Band gap
- CrI3: 1.2 eV
- Cr2GaC: 0 eV